Laboratory data

Experiment gives Al2O3 (R-3c, corundum, approximate value) a Knoop hardness of 2000 kgf/mm².